Laboratory data

FeO (298 K) | measured | formation enthalpy -263.68 kJ/mol
B2O3 (298 K) | measured | formation enthalpy -1270 kJ/mol
NaNO2 (II) | measured | formation enthalpy -359.4 kJ/mol
NH4Cl (cubic, 298 K) | measured | formation enthalpy -315.5 kJ/mol
NaClO2 | measured | formation enthalpy -303.7 kJ/mol
(CaO)3(Al2O3)(CaSO4)3(H2O)31 (ettringite, 298 K) | measured | formation enthalpy -17208 kJ/mol
SnSe | measured | formation enthalpy -88.7 kJ/mol
SnO2 (P42/mnm, cassiterite, 298.15 K) | measured | formation enthalpy -580.8 kJ/mol
Na2SO3 (298.15 K) | measured | formation enthalpy -1123 kJ/mol
H4P2O7 (298 K) | measured | formation enthalpy -2241 kJ/mol
Ag2S (α, 298 K) | measured | formation enthalpy -31.8 kJ/mol
MnS (alabandite, 298 K) | measured | formation enthalpy -214.2 kJ/mol